compound	standard entropy (experimental) [J/(mol K)]
NaBr (298 K)	86
KO2 (298.15 K)	117
S (crII, 298.15 K)	32
MoO2 (298 K)	46
Na4V2O7 (hexagonal, 298 K)	319
As (metallic, 298 K)	35
Ni (Fm-3m, fcc, 298 K)	30
Rb (bcc, marked uncertain, 298 K)	76
LuF3 (orthorhombic, 298 K)	95
Gd2(WO4)3 (298 K)	385
B (β-rhombohedral, 298 K)	5.9
Be3N2 (cubic, 298 K)	34
BaBr2(H2O)2 (298 K)	226
RbCl (cubic, 298 K)	95
CaB2O4 (298 K)	105
CrCl3 (298 K)	126